Values from experiment

Q: What static permittivity has been measured for HfO2 (film, approximate, gate dielectric)?
A: 20.